FeS (mean over 0-100 C, 273 to 373 K) | experimental | heat capacity 49.92 J/(mol K)
Sr(OH)2 (298.15 K) | experimental | heat capacity 74.89 J/(mol K)
Sn (Fd-3m, α, 298 K) | experimental | heat capacity 25.7 J/(mol K)
Na2B4O7 (298 K) | experimental | heat capacity 187.4 J/(mol K)